composition	work function (measured) [eV]
Si ((100) face, p-type, relatively uncertain value)	4.91